In the laboratory, Pb0.99Mo0.01Zr0.62Ti0.37O3 (ceramic, sintered in oxygen, poled at 4 MV/m) shows a piezoelectric coefficient d31 of -40 pC/N.